Experimental results

According to lab measurements, ThC (Fm-3m, rock salt) has a thermal conductivity of 28.9 W/(m K).
According to lab measurements, Al2O3 (R-3c, corundum (ruby), ruby, about 0.05% Cr; 60-deg orientation, 673 K) has a thermal conductivity of 13 W/(m K).
According to lab measurements, UO2 (face-centered cubic, average over temperature range, 473 to 1273 K) has a thermal conductivity of 3.6 W/(m K).
In the laboratory, MoSi2 (tetragonal, 298 K) shows a thermal conductivity of 58.6 W/(m K).
In the laboratory, Ta (298 K) shows a thermal conductivity of 59.4 W/(m K).
In the laboratory, U0.80Pu0.20O2 (1000 K) shows a thermal conductivity of 3.73 W/(m K).
According to lab measurements, H2O (ice, typical rounded value) has a thermal conductivity of 2.3 W/(m K).
In the laboratory, ZnO (hexagonal, mean over crystal axes, 300 K) shows a thermal conductivity of 54 W/(m K).
In the laboratory, Be (I-70A commercial grade) shows a thermal conductivity of 194 W/(m K).
According to lab measurements, SiC has a thermal conductivity of 66.9 W/(m K).
According to lab measurements, BaTiO3 (ceramic) has a thermal conductivity of 3.5 W/(m K).
According to lab measurements, Al (300 K) has a thermal conductivity of 236.9 W/(m K).
In the laboratory, BaGa2Sb2 (undoped) shows a thermal conductivity of 1.3 W/(m K).
In the laboratory, C (Fd-3m, diamond, type I diamond, 300 K) shows a thermal conductivity of 990 W/(m K).
According to lab measurements, LiNbO3 (along c, 300 K) has a thermal conductivity of 4.4 W/(m K).
According to lab measurements, Bi9Sb31Te60 (3.9e+19 carriers per cm³, p-type, 300 K) has a thermal conductivity of 1.5 W/(m K).